In the laboratory, CdTe (film, 8 nm Te on 2.4 um CdTe, with Te, Te's edge is higher) shows a size of the valence band offset of 0.63 eV.

According to lab measurements, GaN ((0001) face, InN on GaN(0001), with InN) has a size of the valence band offset of 0.58 eV.

According to lab measurements, GaP ((110) face, amorphous Ge on GaP(110), with Ge, Ge's edge is higher) has a size of the valence band offset of 0.8 eV.

According to lab measurements, SiC ((0001) face, type II, with GaN) has a size of the valence band offset of 0.48 eV.

According to lab measurements, GaAs (with AlAs, GaAs's edge is higher) has a size of the valence band offset of 0.4 eV.

In the laboratory, In0.53Ga0.47As (with Al0.52In0.48As, In0.53Ga0.47As's edge is higher, 298 K) shows a size of the valence band offset of 0.29 eV.

According to lab measurements, GaAs (summary of experimental conduction and valence offsets, with AlAs, GaAs's edge is higher) has a size of the valence band offset of 0.45 eV.

In the laboratory, CuInSe2 (chalcopyrite, with ZnS) shows a size of the valence band offset of 1.4 eV.

According to lab measurements, ZnSe (ZnSe deposited on GaAs at 300 C, with GaAs) has a size of the valence band offset of 0.96 eV.

According to lab measurements, HfO2 (with GaAs, GaAs's edge is higher) has a size of the valence band offset of 2.1 eV.

In the laboratory, In0.52Al0.48As (with InP, In0.52Al0.48As's edge is higher) shows a size of the valence band offset of 0.19 eV.

According to lab measurements, CdTe (amorphous Ge on cleaved CdTe, with Ge) has a size of the valence band offset of 0.85 eV.